| composition | zone-centre TO phonon [cm⁻¹], experimental |
|---|---|
| Si (Fd-3m, diamond, TO and LO degenerate, 300 K) | 517 |
| RbI | 74.32 |